Reported measurements

composition	stacking-fault energy (experimental) [J/m²]
Cu0.895Al0.105 (intrinsic fault, 298 K)	0.012
Co0.669Ni0.331 (intrinsic fault, 773 K)	0.028